Laboratory data

Task: give the experimental result for Na2O2(H2O)8 (monoclinic).
Answer: unit cell a = 13.49 Å, b = 6.45 Å, c = 11.4 Å

Task: give the experimental result for Pb6K4(AsO4)4(SO4)2 (P63/m, apatite).
Answer: unit cell a = 10.13 Å, c = 7.46 Å